Reported measurements

| compound | cohesive energy [kcal/mol], measured |
|---|---|
| Ti (enthalpy of formation of gaseous atoms, 298 K) | 113 |
| Zn (enthalpy of formation of gaseous atoms, 298 K) | 31 |
| Mo (heat of atomization) | 155.5 |
| Sm (rhombohedral, heat of sublimation at 25 C, 298 K) | 49.257 |
| W (sublimation enthalpy at 298 K, 298 K) | 201.6 |
| Re (heat of atomization, 300 K) | 187 |
| Ag (heat of vaporization at 298 K, 298 K) | 67.9 |
| W (heat of formation of gaseous atoms) | 202 |
| As | 72.3 |
| PbO2 (P42/mnm, rutile) | 232.3 |